Values from experiment

- MgSiO3 (perovskite, 298 K): longitudinal speed of sound (measured) 10.94 km/s
- Re (298 K): longitudinal speed of sound (measured) 5.36 km/s
- Fe3O4 (magnetite, isotropic polycrystalline average): longitudinal speed of sound (measured) 7.38 km/s
- Ca0.09Na0.91Al1.09Si2.91O8 (plagioclase feldspar, natural mineral, isotropic average): longitudinal speed of sound (measured) 6.066 km/s
- V (cubic, along [110], 298 K): longitudinal speed of sound (measured) 5.99 km/s
- MnP (along a, 296 K): longitudinal speed of sound (measured) 6.92 km/s
- K (along [111], 190 K): longitudinal speed of sound (measured) 2.88 km/s
- Bi12GeO20 (cubic, Hill average of single-crystal constants, adiabatic, 295 K): longitudinal speed of sound (measured) 3.237 km/s